Laboratory data

By experiment, one obtains for Ru (P63/mmc, hcp, 573 K) an elastic constant C11 of 544.8 GPa.

By experiment, one obtains for MgO (Fm-3m, rocksalt, 298 K) an elastic constant C11 of 297 GPa.

By experiment, one obtains for C (Fd-3m, diamond, 300 K) an elastic constant C11 of 1076 GPa.

Measurements on InP (cubic, 298 K) yield an elastic constant C11 of 102.2 GPa.